Experimental results

As measured, La (γ (bcc)) is found to have a unit cell of a = 4.26 Å.
As measured, ZnO (P63mc, wurtzite, low temperature) is found to have a unit cell of a = 3.248 Å, c = 5.204 Å.